The bandgap in KGd(WO4)2 amounts to about 4.3 eV. Li2Co(WO4)2 is characterized by a bandgap of 2.96 eV.